Measured properties

| compound | melting point [°C], lab-measured |
|---|---|
| CoBr2(H2O)6 | 48 |